Values from experiment

According to lab measurements, TiBe2 (for Ti, 35 to 120 K) has an effective paramagnetic moment of 1.64 μB.
In the laboratory, PrSn3 (Pm-3m, Cu3Au type, for Pr) shows an effective paramagnetic moment of 3.42 μB.